Measured properties

[measured] Si (indirect exciton, average value, 4.2 K): exciton binding energy = 15 meV
[measured] Cu2O (n=1 ground state, paraexciton): exciton binding energy = 150 meV
[measured] ZnO (A exciton, 1.6 K): exciton binding energy = 61 meV
[measured] GaP (direct exciton): exciton binding energy = 5 meV
[measured] ZnS (bulk): exciton binding energy = 37 meV
[measured] CsSnI3 (Pnma, γ (orthorhombic perovskite), approximate, 298 K): exciton binding energy = 18 meV
[measured] GaN (P63mc, wurtzite): exciton binding energy = 26 meV
[measured] CdTe: exciton binding energy = 10.6 meV